Laboratory data

formula & method & melting point [K] \\
\hline
Pd0.6Ni0.4 & experiment & 1519 \\
Mg9Na14(P2O7)8 (congruent) & experiment & 1105 \\
ZnSnP2 (I-42d, chalcopyrite) & experiment & 1200 \\
CuGaS2 & experiment & 1513 \\
CoI2 & experiment & 790 \\
HBO2 & experiment & 509 \\
TlPbI3 (orthorhombic) & experiment & 619 \\
NiO (approximate) & experiment & 2230 \\